Reported measurements

Experiments find that Ni (at 2000 nm, polished surface) has a reflectance of 84 %.

Experiments find that Ag (at 2250 nm) has a reflectance of 99 %.

Experiment gives FeAsS (P21/c, arsenopyrite) a reflectance of 48.5 %.

Experiment gives Cr (at 398 nm, polished bulk mirror) a reflectance of 66.9 %.